compound & method & density [kg/m³] \\
\hline
CaI2(H2O)6 (hexagonal, 298 K) & experiment & 2550 \\
Th(SO4)2(H2O)9 (monoclinic, 298 K) & experiment & 2770 \\
Nd4W3O15 (P42/nmc) & experiment & 7240 \\
Cr3Si (Pm-3n, A15) & experiment & 6430 \\
Na (250 K) & experiment & 979 \\
SnS (298 K) & experiment & 5220 \\
HgI2 (yellow orthorhombic, 400 K) & experiment & 6094 \\
Ca9Si6O18H2(OH)8(H2O)6 (jennite) & experiment & 2332 \\